composition & method & magnetic order \\
\hline
BaMnF4 (Cmc21) & experiment & antiferromagnetic \\
MnSe (fcc Mn lattice) & experiment & antiferromagnetic \\
Co2TiO4 (spinel) & experiment & ferrimagnetic \\
Fe2O3 (hematite, spin-canted, parasitic ferromagnetism) & experiment & antiferromagnetic \\